Values from experiment

Measurements on MnAl2Si2O6(OH)4 (at 589 nm, carpholite, mean refractive index) yield a refractive index of 1.63. Measurements on ZnS (at 490 nm, hexagonal, in the basal plane) yield a refractive index of 2.428. Measurements on KH2PO4 (at 1064 nm, along c) yield a refractive index of 1.4616. By experiment, one obtains for MgRb2(SO4)2(H2O)6 (at 589 nm, least principal value, 298 K) a refractive index of 1.4672. By experiment, one obtains for BaTiO3 (tetragonal, wavelength within 546-633 nm, along c) a refractive index of 2.37. By experiment, one obtains for B2O3 (amorphous, vitreous, 287.6 K) a refractive index of 1.463. Measurements on Pb5(AsO4)3Cl (at 589 nm, mimetite) yield a refractive index of 2.135. By experiment, one obtains for Rb2UF6 (greatest principal value) a refractive index of 1.487. By experiment, one obtains for LiK5Si2O7 (at 589 nm, greatest principal value) a refractive index of 1.52. Measurements on KFeSi3O8 (at 589 nm, iron-sanidine, greatest principal value) yield a refractive index of 1.605. Measurements on KNO3 (at 589 nm, niter, orthorhombic, greatest principal value) yield a refractive index of 1.504. By experiment, one obtains for As40Se60 (amorphous, at 1500 nm) a refractive index of 2.81. Measurements on Ca6Si6O17(OH)2 (at 589 nm, xonotlite, middle principal value) yield a refractive index of 1.581. Measurements on Na2SiO3 (at 589 nm, orthorhombic, least principal value) yield a refractive index of 1.513. By experiment, one obtains for FeSiF6(H2O)6 (at 589 nm, middle principal value) a refractive index of 1.3638. Measurements on Mn3CaNaHSi5O15 (at 589 nm, marsturite, middle principal value) yield a refractive index of 1.691. By experiment, one obtains for Ca10(PO4)6(CO3)(H2O) (at 589 nm, carbonate-apatite, along c) a refractive index of 1.619. By experiment, one obtains for CaAl(OH)2(PO4)(H2O) (at 589 nm, foggite, middle principal value) a refractive index of 1.61. Measurements on Ag (at 192.5 nm, 298 K) yield a refractive index of 1.01. By experiment, one obtains for CaWO4 (at 589 nm, tetragonal, greatest principal value) a refractive index of 1.9263. Measurements on PbMoO4 (at 633 nm, tetragonal, in the basal plane) yield a refractive index of 2.36. By experiment, one obtains for KH2PO4 (at 577 nm, tetragonal, in the basal plane, 223 K) a refractive index of 1.5128. Measurements on Si (IR window material) yield a refractive index of 3.42. Measurements on (NH4)6Ce(SO4)5(H2O)3 (at 589 nm, least principal value) yield a refractive index of 1.54.